Researchers measured Mn (γ) and found that its Néel temperature is 540 K.